Values from experiment

compound	transverse speed of sound (lab-measured) [km/s]
SiO2 (amorphous)	3.77
Mn1.62Fe1.38Al2Si3O12 (Ia-3d, garnet, polarised along [001], along [110])	4.723
Al0.42Cr1.58O3 (R-3c, polycrystal, α-corundum structure)	4.95
Nb (fast transverse mode, cryogenic temperature, along [110])	2.65